Experimental results

compound, source, diffusion prefactor D0 [cm²/s]
"Zn (volume diffusion, for Zn, 573 to 673 K)", measured, 0.4
"Si (with Q = 4.65 eV, for Si)", measured, 154
"Cu (for Au, 993 to 1350 K)", measured, 0.54
"Nb0.6V0.4 (interdiffusion, smoothed against composition, for Nb-V, 1678 to 2023 K)", measured, 0.023
"Mg3Al2(SiO4)3 (pyrope, for Mg, 1023 to 1173 K)", measured, 9.8e-05
Cu (for Cu), measured, 0.1
"Si (interstitial diffusion, for Fe, 1373 to 1573 K)", measured, 0.0089
"Ge (interstitial solute, for Li)", measured, 0.0013
"Au (for In, 973 to 1278 K)", measured, 0.075
"SiO2 (amorphous, with activation energy 2.14 eV, for Au)", measured, 1.52e-07
"Fe (γ, fcc, for Fe, 1444 to 1634 K)", measured, 0.49
"Zn0.9897Cu0.0103 (for Zn, along c)", measured, 0.04
"TiAl (P4/mmm, L1_0, for Ga)", measured, 0.44
"Ti0.794Mn0.206 (for Ti, 1073 to 1773 K)", measured, 0.26
"Ni (polycrystal, for Cu, 1323 to 1633 K)", measured, 0.57
"Nb (interstitial impurity, for C)", measured, 0.004